Measured properties

composition	thermal conductivity (experimental) [W/(m K)]
ZnO (ceramic, corrected to zero porosity, 1073 K)	5.46
SiO2 (quartz, average over directions)	7.69
Si (298 K)	126
Y2O3 (298 K)	13.4
SiC (ceramic, pressed and sintered, 200 K)	36
BeO (99% purity beryllia, 298 K)	216
Re (873 K)	44
SiO2 (quartz, at Earth-surface temperature)	7.7
CaCO3 (R-3c, calcite, in the basal plane, 273 K)	4.64
CaMnO3 (Pnma, orthorhombic perovskite, undoped, approximate)	3.5
Cu0.951Zn0.049 (5 wt% Zn, 293 K)	243
U (α, 873 K)	38
Ta (highest-purity specimen, 300 K)	57
U0.8Pu0.2O2 (95% dense, O/M = 2.00, 773 K)	4
Al2O3 (R-3c, ceramic, corundum, brick, density 3750 kg/m3, 1473.15 K)	4.768
Ce (273 K)	11